Measured properties

formula, source, resistivity [μΩ cm]
"Zn (P63/mmc, hcp)", experimental, 5.65
"CrO2 (P42/mnm, rutile, given as conductivity, 298 K)", experimental, 330
"Ag (conductivity, 373 K)", experimental, 2.1
Au (near 273 K (temperature printed as 237 K)), experimental, 2.06
"Nb (Im-3m, bcc, 295 K)", experimental, 14.4
As, experimental, 38
"Th (Fm-3m, fcc)", experimental, 15
"Cu0.893Ni0.107 (polycrystal, 293 K)", experimental, 13.89
"Y (electrical conductivity, 273 K)", experimental, 58.8
"Ru (conductivity, 298 K)", experimental, 6.6667
Fe0.717Al0.283, experimental, 153
Bi (293 K), experimental, 120
"Cr (polycrystal, 900 K)", experimental, 39.9
"Au (film, 360 nm thick film on MgO, 300 K)", experimental, 3
"Pt0.9675Ni0.0325 (polycrystal, annealed)", experimental, 12.7
"Bi (printed as conductivity, 273 K)", experimental, 100
Ba (295 K), experimental, 39.1
"Al (Fm-3m, fcc, 99.99% purity, 293 K)", experimental, 2.6548
LaB6 (300 K), experimental, 15
Ag0.597Pd0.403 (40 wt% Pd), experimental, 20
"W (99.5 wt% W, sintered, hot swaged and annealed)", experimental, 5.5
U, experimental, 25
"Ag (total resistivity, 99.999% pure or purer, 500 K)", experimental, 2.875
Ta (1073 K), experimental, 48
Fe62Ni16Si8B14 (amorphous), experimental, 130
Zn (273 K), experimental, 5.65
MoSi2 (2073 K), experimental, 400
"BaFe2As2 (at the spin-density-wave transition temperature, approximate)", experimental, 140
"Zn (P63/mmc, hcp, along c, 293 K)", experimental, 6.16
ZrC (fcc), experimental, 63.4
"Sn (β (white tin), 293 K)", experimental, 12.6
"Cu (RRR = 100, approximate value, 90 K)", experimental, 0.3